Experimental results

| compound | static permittivity, lab-measured |
|---|---|
| ZnGeP2 (I-42d, chalcopyrite, at 10 to 70 MHz, along c) | 12 |